Laboratory data

## Tc (373 K)
Experimental results
resistivity: 23 μΩ cm

## Fe78Si10B12 (amorphous)
Experimental results
resistivity: 130 μΩ cm

## Fe0.3105Ni0.6895 (400 K)
Experimental results
resistivity: 27 μΩ cm

## Hg (solid, not corrected for thermal expansion, slightly too high, along c, 227.65 K)
Experimental results
resistivity: 18 μΩ cm

## Cu0.75Ni0.25 (polycrystal, annealed, nominal composition, 293 K)
Experimental results
resistivity: 31 μΩ cm

## YBa2Cu3O6.9 (optimally doped, in CuO2 plane, in the basal plane, 298 K)
Experimental results
resistivity: 240 μΩ cm

## K (recommended, from liquid resistivity and measured resistance ratio, 273 K)
Experimental results
resistivity: 6.4 μΩ cm

## Fe0.512Ni0.488 (composition converted from wt% Ni)
Experimental results
resistivity: 45 μΩ cm